Reported measurements

In the laboratory, Cs4(UO2)4(WO5)(W2O8)O2 (monoclinic) shows a monoclinic angle β of 117.59 °.
According to lab measurements, CaCeAl2MgSi3O12(OH) (dissakisite-(Ce), natural mineral, mixed rare earths) has a monoclinic angle β of 114.62 °.
According to lab measurements, NaCuSO4F (monoclinic) has a monoclinic angle β of 110.75 °.
According to lab measurements, Na2H2Mg5Si8O22F2 (amphibole) has a monoclinic angle β of 102.9 °.